By experiment, one obtains for MnCl2(H2O)4 (α, P21/n setting, 298 K) a unit cell of b = 9.51 Å.
Measurements on NH4Sm(SO4)2(H2O)4 (monoclinic) yield a unit cell of a = 6.58 Å, b = 18.89 Å, c = 8.74 Å.
By experiment, one obtains for AgGaGe5S12 (orthorhombic) a unit cell of a = 11.84 Å, b = 22.63 Å, c = 6.88 Å.
Measurements on LaAg5 (P63/mmc, powder, MgZn2 type (C14), low-temperature) yield a unit cell of a = 5.57 Å, c = 9.08 Å.
Measurements on La1.85Sr0.15CuO4 (tetragonal, nominal O4, 298 K) yield a unit cell of a = 3.77 Å, c = 13.22 Å.
By experiment, one obtains for BaSn0.9Fe5.47O11 (P-3m1, powder, trigonal) a unit cell of a = 5.94 Å, c = 14.34 Å.
Measurements on K0.73Na0.26Al0.98Si3.02O8 (I4/m, polycrystal, hollandite (liebermannite), recovered from high pressure, in multiphase aggregate) yield a unit cell of a = 9.32 Å, c = 2.72 Å.
Measurements on CoMn2O4 (tetragonal spinel, pseudocubic spinel cell, 298 K) yield a unit cell of a = 8.1 Å.
Measurements on La1.6Sr0.2Gd0.2CuO4 (powder, tetragonal) yield a unit cell of a = 3.77 Å, c = 13.18 Å.
By experiment, one obtains for TiN (cubic) a unit cell of a = 4.24 Å.
Measurements on SmP5O14 (type I) yield a unit cell of a = 12.99 Å, b = 8.94 Å, c = 8.76 Å.
By experiment, one obtains for Li (Im-3m, bcc) a unit cell of a = 3.49 Å.